Values from experiment

As measured, LiH is found to have a formation enthalpy of -97 kJ/mol.